## TlClO4 (orthorhombic, 298 K)
Experimental results
formation enthalpy: -138 kJ/mol